Measured properties

Task: give the experimental result for SiC (hexagonal).
Answer: density 3.16 g/cm³

Q: What density has been measured for PtSi (300 K)?
A: 12.4 g/cm³.

Q: What density has been measured for Mn5(AsO4)2(OH)4 (arsenoclasite)?
A: 4.16 g/cm³.

Task: give the experimental result for Na61Ca32K19(Al6Si6O24)14(SO4)26Cl2F6(H2O)2 (sacrofanite).
Answer: density 2.423 g/cm³

Task: give the experimental result for USn3 (Pm-3m, L12).
Answer: density 9.95 g/cm³

Task: give the experimental result for Sr4Sn2Se9 (orthorhombic, 200 K).
Answer: density 5.2 g/cm³

Q: What density has been measured for Yb3Al5O12 (garnet)?
A: 6.62 g/cm³.

Q: What density has been measured for Zr5Si3 (P63/mcm, Mn5Si3 type)?
A: 5.9 g/cm³.